Reported measurements

La1.88Sr0.12CuO4 (orthorhombic (OMT), to tetragonal THT (K2NiF4 type), low-temperature limit, quasi-hydrostatic, approximate) was studied experimentally, and its transition pressure equals 1.5 GPa.